Co2Si | experimental | density 7.46 g/cm³
HBO2 (α, orthorhombic) | experimental | density 1.784 g/cm³
Fe (polycrystal, ingot iron) | experimental | density 7.86 g/cm³
CaMg(H2O)4Fe(OH)(PO4)2 (Pcca, segelerite) | experimental | density 2.67 g/cm³
BaCl2 (orthorhombic, 298 K) | experimental | density 3.9 g/cm³
Mg(IO3)2(H2O)4 (P21/c) | experimental | density 3.283 g/cm³
HfO2 (amorphous, film, PVD film) | experimental | density 10 g/cm³
Cu4Al3 (ζ) | experimental | density 5.6 g/cm³
CaAl2(PO4)2(OH)2(H2O) (gatumbaite, monoclinic, calculated from X-ray cell) | experimental | density 2.95 g/cm³
Al2O3 (ceramic, Lucalox dense alumina) | experimental | density 4 g/cm³
Ca (Im-3m, bcc, 773 K) | experimental | density 1.487 g/cm³
FeCr2O4 (Fd-3m, spinel) | experimental | density 4.97 g/cm³
ZnS (F-43m, sphalerite, natural, 1.18 wt% Fe) | experimental | density 4 g/cm³
TiO2 (Pbca, brookite, calculated from X-ray cell) | experimental | density 4.119 g/cm³
SiB6 (orthorhombic, 300 K) | experimental | density 2.39 g/cm³
Fe3(AsO4)2(H2O)8 (symplesite) | experimental | density 3.01 g/cm³